Values from experiment

## Cu2SO4
Experimental results
formation enthalpy: -179.4 kcal/mol

## Ba(CN)2
Experimental results
formation enthalpy: -48.3 kcal/mol

## Bi2O3
Experimental results
formation enthalpy: -137.8 kcal/mol

## CrSi2 (298 K)
Experimental results
formation enthalpy: -19.14 kcal/mol

## MoCl4 (298 K)
Experimental results
formation enthalpy: -114.8 kcal/mol

## CoS (precipitated, 298 K)
Experimental results
formation enthalpy: -19.3 kcal/mol

## FeCO3 (siderite, 298 K)
Experimental results
formation enthalpy: -178 kcal/mol

## Mg(NO3)2(H2O)2 (298 K)
Experimental results
formation enthalpy: -336.62 kcal/mol

## K3Sc(SO4)3 (298 K)
Experimental results
formation enthalpy: -960 kcal/mol

## PbF2
Experimental results
formation enthalpy: -156 kcal/mol

## In2Se3 (SOL-A, 298 K)
Experimental results
formation enthalpy: -78 kcal/mol

## P4O10 (298 K)
Experimental results
formation enthalpy: -703 kcal/mol

## ZrC0.93 (298.15 K)
Experimental results
formation enthalpy: -47 kcal/mol

## VI2 (CdI2 type, 298 K)
Experimental results
formation enthalpy: -63 kcal/mol

## InP
Experimental results
formation enthalpy: -22 kcal/mol

## Bi2Se3 (298 K)
Experimental results
formation enthalpy: -36.4 kcal/mol

## Fe4N (298 K)
Experimental results
formation enthalpy: -2.6 kcal/mol

## CdSO4(H2SO4)2.5 (298 K)
Experimental results
formation enthalpy: -769.6 kcal/mol

## CdSe (P63mc, wurtzite, 298 K)
Experimental results
formation enthalpy: -34.6 kcal/mol

## GeO2 (tetragonal, 298 K)
Experimental results
formation enthalpy: -138.6 kcal/mol

## YbSn3 (Pm-3m, AuCu3 type, 298 K)
Experimental results
formation enthalpy: -45.86 kcal/mol

## Na2Te (298 K)
Experimental results
formation enthalpy: -84 kcal/mol

## GeO2 (amorphous, glass, 298 K)
Experimental results
formation enthalpy: -128.3 kcal/mol

## ZnBr2 (298 K)
Experimental results
formation enthalpy: -77 kcal/mol